Reported measurements

Experiment gives LiYF4 (incongruent) a melting point of 819 °C.
Experiments find that CrO3 (Ama2, orthorhombic) has a melting point of 198 °C.
Experiment gives NaNO3 a melting point of 307 °C.
Experiment gives CdI2 a melting point of 387 °C.
Experiments find that Na4Sn (orthorhombic) has a melting point of 405 °C.
Experiment gives SO3 (α, under own vapour pressure, 2.3 bar) a melting point of 62 °C.
Experiment gives TiO2 (P42/mnm, rutile) a melting point of 1850 °C.
Experiment gives Tl2TeCl6 a melting point of 488 °C.
Experiments find that Cr23C6 has a melting point of 1560 °C.
Experiments find that CaSi2 (incongruent) has a melting point of 1020 °C.
Experiment gives Al (polycrystal, EC-0 conductor grade, annealed) a melting point of 660 °C.
Experiments find that ReSi1.75 has a melting point of 1980 °C.
Experiment gives WOCl4 a melting point of 209 °C.
Experiments find that YB2 (P6/mmm, AlB2 type, approximate) has a melting point of 2100 °C.
Experiment gives Ta2Al (incongruent) a melting point of 2100 °C.
Experiments find that ZrO2 (approximate) has a melting point of 2660 °C.
Experiment gives SO3 (γ, orthorhombic) a melting point of 17 °C.
Experiments find that RbSnI3 has a melting point of 310 °C.
Experiments find that Cu2O has a melting point of 1240 °C.
Experiment gives HClO4(H2O)2.5 (solid) a melting point of -30 °C.
Experiments find that CuCN has a melting point of 474 °C.
Experiment gives UO2 (nonstoichiometric UO2±x) a melting point of 2840 °C.
Experiment gives Ac (reported values vary) a melting point of 1050 °C.
Experiments find that K2Cr2O7 has a melting point of 395 °C.
Experiment gives NiTiO3 a melting point of 1780 °C.
Experiment gives OsF6 a melting point of 32 °C.
Experiments find that NaHSO4(H2O)1 (monoclinic) has a melting point of 59 °C.
Experiments find that Al2Zr has a melting point of 1640 °C.
Experiments find that HoBr3 (R-3, FeCl3 type) has a melting point of 919 °C.
Experiment gives K3ZrF7 (congruent) a melting point of 910 °C.
Experiments find that ZrS2 (P-3m1, CdI2 type) has a melting point of 1550 °C.
Experiments find that K2O3 has a melting point of 430 °C.